Values from experiment

As measured, InP (at 590.4 nm, 245 K) is found to have a refractive index of 3.5.

Ca2B5O9(OH)(H2O) (P-1, at 589 nm, tyretskite, middle principal value) was studied experimentally, and its refractive index equals 1.6.

BeAlSiO4(OH) (at 589 nm, euclase, greatest principal value) was studied experimentally, and its refractive index equals 1.7.

Sb2O3 (at 589 nm, cubic, 298 K) was studied experimentally, and its refractive index equals 2.1.

As measured, ZnGa2O4 (Fd-3m, at 300 nm, spinel) is found to have a refractive index of 2.1.

Ca3Al2O6 (at 589 nm, cubic) was studied experimentally, and its refractive index equals 1.7.

As measured, ZnSe (mean over 0.5-15 um) is found to have a refractive index of 2.4.

As measured, KAlSi3O8 (at 589 nm, amazonite, mean of highest and lowest indices) is found to have a refractive index of 1.5.